Measured properties

As measured, Pt (α) is found to have a melting point of 2042 K.
P2O4 was studied experimentally, and its melting point equals 370 K.
AgGaSe2 was studied experimentally, and its melting point equals 1123 K.
Mo (bcc) was studied experimentally, and its melting point equals 2894 K.
Al2O3 (R-3c, corundum) was studied experimentally, and its melting point equals 2290 K.
Pr2Co3(NO3)12(H2O)24 (congruent, hydrate melting) was studied experimentally, and its melting point equals 370.2 K.
B6H10 was studied experimentally, and its melting point equals 210.8 K.
H2 (solid) was studied experimentally, and its melting point equals 14.05 K.